By experiment, one obtains for CoCl2(NH3)2 (α, for Co) an effective paramagnetic moment of 5.5 μB. By experiment, one obtains for FeI2 (P-3m1, CdI2 type, for Fe) an effective paramagnetic moment of 5.88 μB.